{"formula": "GaN (film, 4e+16 carriers per cm³, n-type, on bulk GaN substrate, dislocation density 2e6 cm-2)", "source": "experimental", "electron mobility [cm²/(V s)]": 1260}
{"formula": "Si (film, 1.1e+21 carriers per cm³, P-doped, as-deposited plasma-CVD, 200 nm thick, vacancy-rich, Hall, 298 K)", "source": "experimental", "electron mobility [cm²/(V s)]": 15}
{"formula": "AgCl (drift and Hall values agree, 298 K)", "source": "experimental", "electron mobility [cm²/(V s)]": 50}
{"formula": "SnO2 (film, 5e+20 carriers per cm³, F-doped, on-line float glass coating)", "source": "experimental", "electron mobility [cm²/(V s)]": 30}
{"formula": "SiC (3C, at doping of 1e16 cm-3, 298 K)", "source": "experimental", "electron mobility [cm²/(V s)]": 750}
{"formula": "Ge (pure material, phonon-limited, 300 K)", "source": "experimental", "electron mobility [cm²/(V s)]": 3900}
{"formula": "Fe3O4 (3.5e+21 carriers per cm³, inverse spinel, very pure synthetic crystal, Hall)", "source": "experimental", "electron mobility [cm²/(V s)]": 0.45}
{"formula": "Ga0.96In0.04Sb (9.7e+17 carriers per cm³, 300 K)", "source": "experimental", "electron mobility [cm²/(V s)]": 3550}
{"formula": "SiC (F-43m, 3C, maximum value, 300 K)", "source": "experimental", "electron mobility [cm²/(V s)]": 900}
{"formula": "Si0.9963C0.0037 (film, P-doped, tensile strained, about 5e19 cm-3 interstitial C, Hall, 298 K)", "source": "experimental", "electron mobility [cm²/(V s)]": 547}
{"formula": "In2O3 (film, 2.5e+21 carriers per cm³, Sn-doped, 5-10 at.%, Hall)", "source": "experimental", "electron mobility [cm²/(V s)]": 33}
{"formula": "Ge (approximate, 298 K)", "source": "experimental", "electron mobility [cm²/(V s)]": 3600}
{"formula": "Cd2SnO4 (Fd-3m, film, 8.9e+20 carriers per cm³, spinel, n-type, sputtered, annealed in argon near CdS)", "source": "experimental", "electron mobility [cm²/(V s)]": 54}
{"formula": "GaAs (Si-diffused surface layer, compensated, annealed 900 C 20.5 s, sheet density 3.9e13 cm-2, Hall)", "source": "experimental", "electron mobility [cm²/(V s)]": 954}
{"formula": "InAs0.23Sb0.77 (film, 3e+16 carriers per cm³, Zn-doped layer, n-type conduction at 300 K, on InSb buffer, Hall, 300 K)", "source": "experimental", "electron mobility [cm²/(V s)]": 36000}
{"formula": "PbSe (approximate value, 298 K)", "source": "experimental", "electron mobility [cm²/(V s)]": 900}